Researchers measured SiC (F-43m, at 633 nm, 3C, 300 K) and found that its refractive index is 2.6. When KCl (at 4710 nm, 293 K) is measured, the refractive index is 1.5.